Researchers measured Mg0.85Mn0.45Fe1.7O4 (Fd-3m, ceramic, spinel) and found that its saturation magnetisation is 0.22 T.
When (MnO)70(Fe2O3)30 is measured, the saturation magnetisation is 0.25 T.
Researchers measured CrO2 (rutile type, 293 K) and found that its saturation magnetisation is 0.647 T.
Researchers measured BaFe18O27 (hexagonal ferrite, 0 K) and found that its saturation magnetisation is 0.653 T.
Researchers measured Ni (Fm-3m, film, fcc, oblique-incidence evaporated, typical value) and found that its saturation magnetisation is 0.503 T.
Researchers measured Ni0.36Zn0.64Fe2O4 (soft ferrite, saturation induction) and found that its saturation magnetisation is 0.29 T.
When CoFe2O4 (298 K) is measured, the saturation magnetisation is 0.503 T.
Researchers measured YbFeO3 (orthoferrite, weak net moment) and found that its saturation magnetisation is 0.0143 T.